Experimental results

According to lab measurements, Zn has a Debye temperature of 250 K.

In the laboratory, Au (from T^3 law near 0 K, calorimetric) shows a Debye temperature of 162 K.

According to lab measurements, BaSnO3 (ceramic, 95% dense, elastic) has a Debye temperature of 522 K.

According to lab measurements, C (diamond) has a Debye temperature of 2220 K.

In the laboratory, KBr (approximate high-temperature limit, calorimetric) shows a Debye temperature of 188 K.

In the laboratory, Tl (fitted to room-temperature data, calorimetric, 298 K) shows a Debye temperature of 96 K.

In the laboratory, Pb (Fm-3m, fcc, 298 K) shows a Debye temperature of 87 K.

In the laboratory, CePt4Ge12 (Im-3, filled skutterudite, calorimetric) shows a Debye temperature of 206 K.

According to lab measurements, Sc (from data between one third of the Debye temperature and the Debye temperature, resistivity) has a Debye temperature of 275 K.

According to lab measurements, CdSnAs2 (at 0 K, calorimetric) has a Debye temperature of 281 K.

In the laboratory, Al (from specific heat between 1/3 and 2/3 of theta, calorimetric) shows a Debye temperature of 410 K.

According to lab measurements, NaCl (for T near half the Debye temperature, calorimetric) has a Debye temperature of 280 K.

According to lab measurements, Ba2EuCu3O7 (123, local value for Eu atoms only) has a Debye temperature of 255 K.

In the laboratory, Hg (solid, fitted where Cm = half of 3R, calorimetric) shows a Debye temperature of 100 K.

In the laboratory, Na (fit to specific heat at temperatures near the Debye temperature, calorimetric) shows a Debye temperature of 160 K.

In the laboratory, Os (hcp, calorimetric, 298 K) shows a Debye temperature of 400 K.